WO2 (distorted rutile, short metal-metal distance in pairs along rutile c axis, for W-W) by measurement -> bond length 2.49 Å